Laboratory data

Q: What diffusion prefactor D0 has been measured for Cd (P63/mmc, hcp, for Cd, along c)?
A: 0.05 cm²/s.

Q: What diffusion prefactor D0 has been measured for Ag (for Ag)?
A: 0.46 cm²/s.

Q: What diffusion prefactor D0 has been measured for Ag0.99892Sn0.00108 (for Ag, 893 to 1073 K)?
A: 0.13 cm²/s.

Task: give the experimental result for Nb0.30Ti0.70 (polycrystal, for U, 1173 to 1673 K).
Answer: diffusion prefactor D0 0.42 cm²/s

Q: What diffusion prefactor D0 has been measured for Th (for Th)?
A: 0.1 cm²/s.

Task: give the experimental result for Fe (dilute, for Mo, 1184 to 1665 K).
Answer: diffusion prefactor D0 0.0495 cm²/s

Task: give the experimental result for Ag0.94Sn0.06 (for Ag, 893 to 1073 K).
Answer: diffusion prefactor D0 0.07 cm²/s

Q: What diffusion prefactor D0 has been measured for Mg2SiO4 (Pnma, olivine, for O)?
A: 2.3e-06 cm²/s.